Experimental results

[measured] LaF3 (film): refractive index = 1.57
[measured] ZnSe (F-43m, at 1058 nm, zincblende): refractive index = 2.48
[measured] BeAl2O4 (chrysoberyl, approximate reading, cat's-eye gem): refractive index = 1.75
[measured] Se (at 10600 nm, in the basal plane, 293 K): refractive index = 2.64
[measured] GeO2 (tetragonal, in the basal plane): refractive index = 1.99
[measured] SiO2 (at 589 nm, quartz, rose quartz, along c): refractive index = 1.553
[measured] BaTiO3 (hexagonal, mean index): refractive index = 2.2
[measured] AsS (P21/c, realgar, middle principal value): refractive index = 2.59